Laboratory data

By experiment, one obtains for Rb (Im-3m, bcc, 293 K) a resistivity of 12.84 μΩ cm.
By experiment, one obtains for Cu6Sn5 (η, 298 K) a resistivity of 17.5 μΩ cm.
Measurements on Hf (heading says room temperature, text says near 0 C) yield a resistivity of 32.1 μΩ cm.
By experiment, one obtains for YBa2Cu3O7 (film, in the basal plane, 300 K) a resistivity of 200 μΩ cm.
By experiment, one obtains for Cr (298 K) a resistivity of 12.6 μΩ cm.
By experiment, one obtains for Sn (conductivity, low frequency, 298 K) a resistivity of 11.5 μΩ cm.
Measurements on Al (chemically pure, 373 K) yield a resistivity of 3.86 μΩ cm.
Measurements on Cd (at standard temperature, along c) yield a resistivity of 7.79 μΩ cm.
Measurements on Fe (α, 293 K) yield a resistivity of 10 μΩ cm.
Measurements on Pt (ideal, residual resistivity subtracted, 160 K) yield a resistivity of 5.18 μΩ cm.
Measurements on Au (ideal part, residual resistivity excluded, 273 K) yield a resistivity of 2.04 μΩ cm.
Measurements on Y (in the basal plane) yield a resistivity of 71.6 μΩ cm.
By experiment, one obtains for Zn (293 K) a resistivity of 5.916 μΩ cm.
Measurements on Cu0.766Ni0.234 (composition converted from weight percent) yield a resistivity of 29.92 μΩ cm.
By experiment, one obtains for Cu0.805Zn0.195 (80 wt% Cu, 350 K) a resistivity of 5.71 μΩ cm.
By experiment, one obtains for Fe0.1565Ni0.8435 (400 K) a resistivity of 21.1 μΩ cm.